Tb2SiO5 (RE2[SiO4]O structure type A) by measurement -> unit cell a = 9.083 Å, b = 6.99 Å, c = 6.714 Å
Cs3PaF8 (Fm-3m, fcc) by measurement -> unit cell a = 9.937 Å
Mn3Si (Im-3m, α-Fe type) by measurement -> unit cell a = 2.857 Å
Gd(IO3)3 (297 K) by measurement -> unit cell a = 13.437 Å, b = 8.523 Å, c = 7.136 Å
HoCrO3 (orthorhombic) by measurement -> unit cell a = 5.243 Å, b = 5.519 Å, c = 7.538 Å
Nd6Bi2Sr2Ge6O26 (hexagonal apatite) by measurement -> unit cell a = 9.83 Å, c = 7.204 Å
MgSiO3 (perovskite) by measurement -> unit cell a = 4.775 Å, b = 4.929 Å, c = 6.897 Å
KCeF4 (KCeF4 type) by measurement -> unit cell a = 6.289 Å, b = 3.804 Å, c = 15.596 Å
RhTaO4 (P42/mnm, rutile) by measurement -> unit cell a = 4.684 Å, c = 3.02 Å
Lu2Sn2O7 (Fd-3m, pyrochlore) by measurement -> unit cell a = 10.294 Å
Cu5FeS4 (powder, cubic bornite, rapidly cooled, twinned tetragonal superstructure) by measurement -> unit cell a = 21.879 Å
P4N4Br8 by measurement -> unit cell a = 11.18 Å, c = 6.29 Å